Laboratory data

In the laboratory, SiO2 (quartz I) shows a heat of fusion of 8.5 kJ/mol.
In the laboratory, Zn shows a heat of fusion of 7.4 kJ/mol.
In the laboratory, PbBr2 (orthorhombic) shows a heat of fusion of 16 kJ/mol.
According to lab measurements, H2O (P63/mmc, ice Ih) has a heat of fusion of 6 kJ/mol.
According to lab measurements, I2 has a heat of fusion of 16 kJ/mol.
In the laboratory, TeO2 shows a heat of fusion of 29 kJ/mol.
In the laboratory, Ga2O3 shows a heat of fusion of 100 kJ/mol.
In the laboratory, K shows a heat of fusion of 2.3 kJ/mol.
According to lab measurements, MgF2 has a heat of fusion of 58 kJ/mol.
In the laboratory, F2 (cubic) shows a heat of fusion of 0.51 kJ/mol.
According to lab measurements, H2O (ice I) has a heat of fusion of 6 kJ/mol.
In the laboratory, U shows a heat of fusion of 9.1 kJ/mol.